Measured properties

Si3N4 (α) was studied experimentally, and its cohesive energy equals 3993.2 kJ/mol. As measured, Mo (atomisation enthalpy at 298.15 K, 298 K) is found to have a cohesive energy of 658.1 kJ/mol. Ba (enthalpy of formation of gaseous atoms at 298 K, 298 K) was studied experimentally, and its cohesive energy equals 180 kJ/mol. Ir (standard atomisation enthalpy at 298 K, 298 K) was studied experimentally, and its cohesive energy equals 669 kJ/mol. Mg (standard enthalpy of atomisation from the element's standard state, not 0 K energy) was studied experimentally, and its cohesive energy equals 147 kJ/mol. As measured, Li (sublimation enthalpy at 298 K, 298 K) is found to have a cohesive energy of 159.3 kJ/mol. As measured, Cs (bcc) is found to have a cohesive energy of 77.6 kJ/mol. As measured, Ho (atomization enthalpy at 298 K, 298 K) is found to have a cohesive energy of 300.8 kJ/mol. As measured, Gd (enthalpy of formation of the gas at 298 K, 298 K) is found to have a cohesive energy of 397.5 kJ/mol. As measured, Nd (enthalpy of atomization) is found to have a cohesive energy of 328 kJ/mol. Pb (standard atomization enthalpy) was studied experimentally, and its cohesive energy equals 196 kJ/mol. Ru (standard enthalpy of atomisation from the element's standard state, not 0 K energy) was studied experimentally, and its cohesive energy equals 645 kJ/mol. Co (enthalpy of atomization) was studied experimentally, and its cohesive energy equals 427 kJ/mol. Mn (enthalpy of atomization at 25 C, 298 K) was studied experimentally, and its cohesive energy equals 284 kJ/mol. As measured, Be (sublimation enthalpy at 298 K, 298 K) is found to have a cohesive energy of 320 kJ/mol. As measured, ZnO (hexagonal, atomization energy at 0 K, 0 K) is found to have a cohesive energy of 724 kJ/mol.